Laboratory data

Task: give the experimental result for InSb (cyclotron mass).
Answer: electron mass 0.014 m_e

Task: give the experimental result for GaAs (Gamma valley, recommended value).
Answer: electron mass 0.0631 m_e

Task: give the experimental result for CdTe (F-43m, zincblende).
Answer: electron mass 0.0963 m_e

Q: What electron mass has been measured for ZnO (weighted average over directions)?
A: 0.28 m_e.

Q: What electron mass has been measured for Hg0.7Cd0.3Te?
A: 0.017 m_e.

Task: give the experimental result for PbBi4Te7 (effective carrier mass, strongly degenerate n-type, 298 K).
Answer: electron mass 0.29 m_e

Q: What electron mass has been measured for CuBr (F-43m, zinc blende)?
A: 0.21 m_e.

Task: give the experimental result for CuCl.
Answer: electron mass 0.4 m_e

Task: give the experimental result for GaN.
Answer: electron mass 0.23 m_e

Task: give the experimental result for GaAs (central (Gamma) valley).
Answer: electron mass 0.067 m_e

Task: give the experimental result for AgCl (polaron).
Answer: electron mass 0.41 m_e

Task: give the experimental result for GaN (approximate).
Answer: electron mass 0.22 m_e

Task: give the experimental result for GaAs (film, 5e+18 carriers per cm³, density-of-states, at Fermi level, heavily n-type, 298 K).
Answer: electron mass 0.084 m_e

Q: What electron mass has been measured for Ge (conductivity (optical) mass, heavily Sb-doped n-type)?
A: 0.14 m_e.

Task: give the experimental result for CdSe (along c).
Answer: electron mass 0.13 m_e

Task: give the experimental result for GaAs (5e+17 carriers per cm³, n-type).
Answer: electron mass 0.078 m_e

Task: give the experimental result for Ge (band curvature mass, transverse, 298 K).
Answer: electron mass 0.0815 m_e

Q: What electron mass has been measured for GaSb (averaged value)?
A: 0.042 m_e.

Q: What electron mass has been measured for Pb0.865Sn0.135Te (Fm-3m, NaCl structure, L-point valley, band-edge mass, transverse)?
A: 0.0175 m_e.

Q: What electron mass has been measured for GaAs (electrons at GaAs-AlGaAs heterojunction, approximate)?
A: 0.067 m_e.

Q: What electron mass has been measured for GaAs (at Γ minimum)?
A: 0.067 m_e.

Task: give the experimental result for Si (band curvature mass, transverse, 298 K).
Answer: electron mass 0.192 m_e

Task: give the experimental result for Cd3As2 (amorphous, film, 5.1e+18 carriers per cm³, cyclotron mass, low temperature).
Answer: electron mass 0.102 m_e

Task: give the experimental result for PbTe (Fm-3m, NaCl-type, density-of-states).
Answer: electron mass 0.052 m_e

Task: give the experimental result for CdS.
Answer: electron mass 0.18 m_e

Q: What electron mass has been measured for GaAs (averaged effective mass)?
A: 0.068 m_e.

Task: give the experimental result for Si (longitudinal).
Answer: electron mass 0.92 m_e

Q: What electron mass has been measured for PbTe (cubic, 298 K)?
A: 0.22 m_e.

Q: What electron mass has been measured for Cd3(As0.5P0.5)2 (2e+18 carriers per cm³, density-of-states, at the Fermi level, not band bottom, 90 K)?
A: 0.051 m_e.

Task: give the experimental result for Cd3P2 (1.1e+18 carriers per cm³, density-of-states).
Answer: electron mass 0.0487 m_e

Q: What electron mass has been measured for CdInTe2 (tetragonal (β))?
A: 0.08 m_e.

Task: give the experimental result for ZnTe (from low-temperature measurements).
Answer: electron mass 0.11 m_e